K2SO4 (at 656 nm, least principal value) | experimental | refractive index 1.4911
SiO2 (at 589 nm, quartz, trigonal (called β in source), greatest principal value) | experimental | refractive index 1.55
CuGaSe2 (at 1000 nm, in the basal plane) | experimental | refractive index 2.8358
Fe2(SO4)3(H2O)7 (at 589 nm, kornelite, greatest principal value) | experimental | refractive index 1.64
Bi12GeO20 (film, polycrystalline, RF sputtered) | experimental | refractive index 2.6
TiO2 (film, evaporated from Ti3O5 at 1.00 nm/s, 300 C substrate) | experimental | refractive index 2.26
LaCl3 (at 335 nm, at emission peak wavelength) | experimental | refractive index 1.9
GaN (F-43m, at 1550 nm, zincblende) | experimental | refractive index 2.3